compound, source, linear thermal expansion coefficient [10⁻⁶/K]
"YAlO3 (orthorhombic perovskite, along a)", measured, 9.5
"Cr2GeC (211 MAX phase, along c)", measured, 14.4
"U3Si2 (P4/mbm, tetragonal, 298 to 1473 K)", measured, 14.99
Y3Al5O12 (ceramic), measured, 8.4